{"formula": "BaTiO3 (ceramic, tetragonal perovskite, poled, constant stress, along poling axis)", "source": "measured", "static permittivity": 1700}
{"formula": "Ba0.4Na0.2NbO3 (orthorhombic mm2, constant strain, along c)", "source": "measured", "static permittivity": 30}
{"formula": "CaNiSi2O6 (ceramic, at 8-12 GHz, corrected for porosity)", "source": "measured", "static permittivity": 8.3}
{"formula": "Fe3(PO4)2(H2O)8 (vivianite, at radio frequencies)", "source": "measured", "static permittivity": 6.07}
{"formula": "InP (semi-insulating, 300 K)", "source": "measured", "static permittivity": 12.5}
{"formula": "La2ZnTiO6 (ceramic, microwave frequency, sol-gel powder)", "source": "measured", "static permittivity": 30}
{"formula": "MgNb2O6 (ceramic, 298 K)", "source": "measured", "static permittivity": 21}
{"formula": "C (Fd-3m, diamond, type IIa natural)", "source": "measured", "static permittivity": 5.7}